Laboratory data

As measured, Ar (solid, sublimation enthalpy) is found to have a cohesive energy of 7.7 kJ/mol. K (standard sublimation enthalpy at 298 K, 298 K) was studied experimentally, and its cohesive energy equals 90 kJ/mol. Cu (enthalpy of vaporization from solid) was studied experimentally, and its cohesive energy equals 343 kJ/mol. As measured, Nb (0 K) is found to have a cohesive energy of 723 kJ/mol. Sr (enthalpy of atomisation at 298 K, not 0 K, 298 K) was studied experimentally, and its cohesive energy equals 164 kJ/mol. Al (sublimation enthalpy) was studied experimentally, and its cohesive energy equals 326 kJ/mol. As measured, Ir (atomisation enthalpy at 25 C, 298 K) is found to have a cohesive energy of 669 kJ/mol. Pb (enthalpy of formation of monatomic gas) was studied experimentally, and its cohesive energy equals 195 kJ/mol. P (sublimation enthalpy to monatomic gas at 298 K, 298 K) was studied experimentally, and its cohesive energy equals 315 kJ/mol. As measured, Pb (fcc, atomisation enthalpy at 298 K, 298 K) is found to have a cohesive energy of 196 kJ/mol. As measured, Er (P63/mmc, hcp) is found to have a cohesive energy of 322 kJ/mol. As measured, Pt (Fm-3m, fcc, standard enthalpy of atomisation, 298 K) is found to have a cohesive energy of 565 kJ/mol.